[experimental] BeO (four-coordinate structure): cohesive energy = 283 kcal/mol
[experimental] SrO (experimental atomization energy per formula unit): cohesive energy = 240.9 kcal/mol
[experimental] Ag (298 K): cohesive energy = 69 kcal/mol
[experimental] PbI2: cohesive energy = 139.7 kcal/mol
[experimental] Sn: cohesive energy = 71 kcal/mol
[experimental] Rb2O (Fm-3m, antifluorite): cohesive energy = 177.8 kcal/mol
[experimental] Zn (heat of atomisation at 298 K, 298 K): cohesive energy = 31.25 kcal/mol
[experimental] Y (heat of sublimation to free atoms, 298 K): cohesive energy = 103 kcal/mol
[experimental] Y (heat of sublimation at 25 C, 298 K): cohesive energy = 102 kcal/mol
[experimental] S (enthalpy of atomization at 300 K, 300 K): cohesive energy = 66 kcal/mol
[experimental] Hg (solid, heat of sublimation, approximate): cohesive energy = 15 kcal/mol
[experimental] B (enthalpy of atomisation at 298 K, 298 K): cohesive energy = 132.6 kcal/mol
[experimental] Al (enthalpy of atomisation at 298 K, 298 K): cohesive energy = 78 kcal/mol
[experimental] Ag (heat of sublimation to atoms at 25 C, 298 K): cohesive energy = 68.4 kcal/mol
[experimental] Ar (solid, heat of atomization of the solid at its melting point): cohesive energy = 1.84 kcal/mol
[experimental] Al (sublimation enthalpy to monatomic gas at 298 K, 298 K): cohesive energy = 77.5 kcal/mol
[experimental] W (heat of atomization at 25 C, 298 K): cohesive energy = 203 kcal/mol
[experimental] Lu (enthalpy of formation of gaseous atoms at 298 K, 298 K): cohesive energy = 102 kcal/mol
[experimental] Li (heat of atomization at 298 K, 298 K): cohesive energy = 38.4 kcal/mol
[experimental] Sr (sublimation energy of the metal): cohesive energy = 39.7 kcal/mol
[experimental] Cr (enthalpy of sublimation at 298 K, 298 K): cohesive energy = 95 kcal/mol
[experimental] Sm (enthalpy of sublimation): cohesive energy = 46.1 kcal/mol
[experimental] Li (bcc, sublimation heat at 0 K, 0 K): cohesive energy = 37.1 kcal/mol
[experimental] Ti (heat of sublimation to monatomic gas at 298 K, 298 K): cohesive energy = 111.8 kcal/mol
[experimental] Co (enthalpy of atomisation at 298 K, 298.15 K): cohesive energy = 101.5 kcal/mol
[experimental] Li (sublimation enthalpy to monatomic gas at 298 K, 298 K): cohesive energy = 38.44 kcal/mol
[experimental] Y (enthalpy of atomization at 298.15 K, 298 K): cohesive energy = 98 kcal/mol
[experimental] Cu (heat of sublimation at 25 C, 298 K): cohesive energy = 81.5 kcal/mol
[experimental] Kr (solid, internal heat of sublimation, 0 K): cohesive energy = 2.68 kcal/mol
[experimental] Au (298 K): cohesive energy = 87.6 kcal/mol
[experimental] Li (heat of sublimation): cohesive energy = 37.07 kcal/mol
[experimental] Eu (enthalpy of atomization at 298 K, 298 K): cohesive energy = 42.4 kcal/mol